Task: give the experimental result for UGe3 (Pm-3m, Cu3Au type).
Answer: unit cell a = 4.198 Å

Q: What unit cell has been measured for PbTlCuAs2S5 (wallisite)?
A: a = 8.98 Å, b = 7.76 Å, c = 7.98 Å.

Q: What unit cell has been measured for NaBi(MoO4)2 (I41/a, scheelite type)?
A: a = 5.267 Å, c = 11.552 Å.

Task: give the experimental result for Nb3Ge0.9Te6 (orthorhombic, Ge content approximate (x about 0.9)).
Answer: unit cell a = 6.432 Å

Q: What unit cell has been measured for ErSb (Fm-3m, NaCl type)?
A: a = 6.11 Å.

Task: give the experimental result for DyMnB4 (YCrB4 type, 298 K).
Answer: unit cell a = 5.898 Å

Q: What unit cell has been measured for KInSn2S6 (trigonal)?
A: a = 3.693 Å, c = 23.466 Å.

Q: What unit cell has been measured for MoB2 (hexagonal)?
A: a = 3 Å, c = 3.1 Å.

Q: What unit cell has been measured for Bi2Te3 (Sb2Te3 type)?
A: a = 4.35 Å, c = 30.3 Å.

Q: What unit cell has been measured for NbC (face-centred cubic)?
A: a = 4.446 Å.

Task: give the experimental result for YBa2Cu3O6.5 (tetragonal).
Answer: unit cell a = 3.859 Å, c = 11.71 Å

Q: What unit cell has been measured for SiO2 (P63/mmc, β-tridymite)?
A: a = 5.046 Å, c = 8.234 Å.